formula & method & refractive index \\
\hline
SiO2 (at 589 nm, quartz (amethyst), mean of the principal indices) & experiment & 1.6 \\